Measured properties

FeO(OH) (feroxyhite, magnetically ordered state, for Fe, 298 K) | measured | quadrupole splitting 0.06 mm/s
ZnS (F-43m, sphalerite, Fe2+ impurity in ZnS, for Fe, 80 K) | measured | quadrupole splitting 2 mm/s
FeAsS (arsenopyrite, main Fe site with 3S3As ligands, natural mineral, multi-doublet fit, for Fe) | measured | quadrupole splitting 1.1 mm/s
Pr2Fe14B (8j1 site, for Fe, 298 K) | measured | quadrupole splitting 0.15 mm/s
CoSb3 (powder, for Sb, 4 K) | measured | quadrupole splitting 8.9 mm/s
Sm2BaZnO5 (powder, dilute Fe dopant, signal of 34% area, for Fe) | measured | quadrupole splitting 0.71 mm/s
Bi1.6Fe0.4Ti2O7 (Fd-3m, pyrochlore, Fe3+ doublet 2, B site, 22% fraction, for Fe, 298 K) | measured | quadrupole splitting 0.69 mm/s
Al5Fe2 (film, doublet assigned to this phase in annealed ion-mixed Al-Fe layer, for Fe, 298 K) | measured | quadrupole splitting 0.54 mm/s
Na2Fe5Si8O24H2 (riebeckite, Fe3+ at M(2), for Fe, 298 K) | measured | quadrupole splitting 0.43 mm/s
K3Na(FeO4)2 (P-3m1, powder, glaserite type, for Fe, 298 K) | measured | quadrupole splitting 0.21 mm/s
SnF2 (for Sn, 80 K) | measured | quadrupole splitting 1.8 mm/s
Mg5.7Fe1.3Si8O22(OH)2 (amphibole, octahedral Fe2+, area fraction 0.93, for Fe, 298 K) | measured | quadrupole splitting 1.8 mm/s